Experimental results

formula	work function (lab-measured) [eV]
Fe	4.72
Cu (film, polycrystalline film)	4.65
Ag ((111) face)	4.8
Ca12Al14O33 (electride, electron-doped by reduction)	2.1